formula	electron mobility (experimental) [cm²/(V s)]
GaAs (undoped, drift, 300 K)	8500
Ga0.51In0.49P (film, 1e+19 carriers per cm³, n-type, Te-doped, MOCVD-grown)	500